Experimental results

composition, source, diffusion prefactor D0 [cm²/s]
"Sn (β, tetragonal, for Sn, along c)", experimental, 8.2
"Al (for Co, 724 to 930 K)", experimental, 506